Q: What reflectance has been measured for Al (film, at 400 nm, freshly evaporated mirror coating, normal incidence)?
A: 92.4 %.

Q: What reflectance has been measured for Cu3AsS4 (Pmn21, enargite, red light, least principal value)?
A: 22.25 %.

Q: What reflectance has been measured for Ag (film, at 800 nm, freshly evaporated opaque coating)?
A: 97 %.

Task: give the experimental result for Cu5FeS4 (at 470 nm, bornite).
Answer: reflectance 16.6 %

Task: give the experimental result for ZnS (P63mc, wurtzite, ore microscopy, visible light).
Answer: reflectance 17 %

Task: give the experimental result for Pd11Te2Se2 (Fd-3m, at 470 nm, miessiite).
Answer: reflectance 48.88 %

Q: What reflectance has been measured for Mn (at 495.9 nm)?
A: 55.9 %.

Task: give the experimental result for Au (at 9000 nm, electrolytic gold, polished).
Answer: reflectance 98 %

Q: What reflectance has been measured for SiO2 (at 1060 nm, quartz, 298 K)?
A: 4 %.

Q: What reflectance has been measured for Ag1.18Cu0.82S (at 700 nm, mckinstryite, R2, polished section)?
A: 25.8 %.

Task: give the experimental result for Al (film, at 650 nm, opaque metal layer).
Answer: reflectance 84.5 %

Task: give the experimental result for TlAsS2 (P21/c, at 580 nm, lorandite, R1, minimum of anisotropic pair).
Answer: reflectance 25.8 %